Values from experiment

formula	transverse speed of sound (experimental) [km/s]
CaSO4 (anhydrite)	3.4
MgAl2O4 (spinel, mean value for mineral)	5.68